Laboratory data

Experiments find that SrLaFeO4 (I4/mmm, K2NiF4 type, for Fe) has an ordered moment of 4.96 μB.
Experiments find that Eu (cubic, for Eu) has an ordered moment of 5.9 μB.
Experiment gives UOS (tetragonal, for U) an ordered moment of 1.9 μB.
Experiment gives ErBa2Cu3O7 (oxygen content 7-δ, δ not stated; moments in a,b-plane, for Er) an ordered moment of 4.8 μB.